Laboratory data

Researchers measured Fe2Mn2O7 (P2/m, monoclinic layered perovskite) and found that its magnetic order is ferromagnetic.
When Fe3C (cementite) is measured, the magnetic order is ferromagnetic.
Researchers measured GdNi5 (polycrystal, hexagonal) and found that its magnetic order is ferromagnetic.
When Fe1.5Ti0.5O3 (R-3, cation-ordered) is measured, the magnetic order is ferrimagnetic.